Laboratory data

When HfO2 (tetragonal, high-temperature form) is measured, the density is 10 g/cm³.
Researchers measured NaF (villiaumite) and found that its density is 2.8 g/cm³.
Researchers measured CaSi2 (I41/amd, α-ThSi2 type, high-pressure high-temperature synthesised form) and found that its density is 2.6 g/cm³.
Researchers measured Bi0.85Er0.15FeO3 (ceramic, rhombohedral perovskite, X-ray density, nominal composition) and found that its density is 8.2 g/cm³.
When Pd (face-centered cubic, 293 K) is measured, the density is 12 g/cm³.
Researchers measured N3P3Cl2Br4 (Pnma, X-ray density from lattice constants) and found that its density is 2.8 g/cm³.
When Gd2S3 (cubic, theoretical density) is measured, the density is 6.2 g/cm³.
When MgFe2O4 (cubic) is measured, the density is 4.5 g/cm³.
Researchers measured SiO2 (β-tridymite (middle, hexagonal), at the transition temperature) and found that its density is 2.2 g/cm³.
When ZnSb is measured, the density is 6.4 g/cm³.
Researchers measured TiB2 (polycrystal, purity > 98%, 1273 K) and found that its density is 4.4 g/cm³.
Researchers measured Ca9Si6O18H2(OH)8(H2O)6 (jennite, natural, Crestmore specimen) and found that its density is 2.3 g/cm³.
Researchers measured SiO2 (tridymite, specific gravity of mineral) and found that its density is 2.3 g/cm³.
Researchers measured Mn5(AsO4)2(OH)4 (arsenoclasite, calculated from the X-ray cell) and found that its density is 4.3 g/cm³.
When U5Sn4 is measured, the density is 13 g/cm³.
Researchers measured TlSCN (orthorhombic, 303 K) and found that its density is 5 g/cm³.